SrSiO3 (298 K) was studied experimentally, and its heat capacity equals 88.5 J/(mol K).
Ti2O3 (298 K) was studied experimentally, and its heat capacity equals 97.4 J/(mol K).
As measured, Re (mean over 0-100 °C, 273 to 373 K) is found to have a heat capacity of 26.1 J/(mol K).
As measured, Au (fcc) is found to have a heat capacity of 25.21 J/(mol K).
As measured, KClO4 (mean over range, 287 to 318 K) is found to have a heat capacity of 110 J/(mol K).
CsBr (298.15 K) was studied experimentally, and its heat capacity equals 52.2 J/(mol K).
As measured, Ga2O3 (β, sample 98.67% pure, 298.15 K) is found to have a heat capacity of 91.9 J/(mol K).
Al2O3 (sapphire, 300 K) was studied experimentally, and its heat capacity equals 76.5 J/(mol K).
As measured, Pt (fcc, 298 K) is found to have a heat capacity of 25.89 J/(mol K).
Sr(OH)2 (298.15 K) was studied experimentally, and its heat capacity equals 74.89 J/(mol K).
Mg2SiO4 (Imma, wadsleyite (β), 298 K) was studied experimentally, and its heat capacity equals 116.3 J/(mol K).
CaCO3 (aragonite) was studied experimentally, and its heat capacity equals 86.5 J/(mol K).
BaCO3 (298 K) was studied experimentally, and its heat capacity equals 86 J/(mol K).
As measured, Ti (298 K) is found to have a heat capacity of 24 J/(mol K).
Al (average specific heat of solid) was studied experimentally, and its heat capacity equals 24.3 J/(mol K).
As measured, Al2O3 (polycrystal, 300 K) is found to have a heat capacity of 78 J/(mol K).